Measured properties

Task: give the experimental result for Ag (film, volume loss, 400 A film between carbon layers).
Answer: bulk plasmon energy 3.8 eV

Q: What bulk plasmon energy has been measured for ZrS2 (pi plasmon only, q perpendicular to c, in the basal plane)?
A: 3.9 eV.